Experimental results

[measured] Sr3N2 (298 K): formation enthalpy = -391 kJ/mol
[measured] SnO2 (rutile, 298 K): formation enthalpy = -581 kJ/mol
[measured] VSi2 (298 K): formation enthalpy = -125.52 kJ/mol
[measured] CeNi (298 K): formation enthalpy = -60.6 kJ/mol
[measured] LiOH (298.15 K): formation enthalpy = -484.93 kJ/mol
[measured] K2SiO3 (298 K): formation enthalpy = -1545.1 kJ/mol
[measured] Ca3Al2Si3O12 (grossular, 298 K): formation enthalpy = -6624.9 kJ/mol
[measured] Cr7C3 (298 K): formation enthalpy = -181.17 kJ/mol
[measured] SiC (F-43m, beta (3C, zincblende), 298.15 K): formation enthalpy = -73.22 kJ/mol
[measured] SiO2 (C2/c, coesite, assessed from calorimetry and phase equilibria, 298 K): formation enthalpy = -906.9 kJ/mol
[measured] BeCl2 (298 K): formation enthalpy = -512 kJ/mol
[measured] KHg10 (298 K): formation enthalpy = -152 kJ/mol